Values from experiment

| compound | melting point [K], measured |
|---|---|
| FeO (wustite, nominal FeO composition) | 1650 |
| W (wire) | 3660 |
| H2 (solid, parahydrogen, triple point) | 14 |
| H2 (solid, deuterium, D2) | 19 |
| NaBO2 (hexagonal) | 1240 |
| Ce (Im-3m, δ bcc) | 1070 |
| Mo | 2910 |
| K2SO4 (hexagonal) | 1340 |